Laboratory data

As measured, Ba2SiO4 (orthorhombic) is found to have a unit cell of c = 7.5 Å.

As measured, V5Al8 (body-centred cubic) is found to have a unit cell of a = 9.27 Å.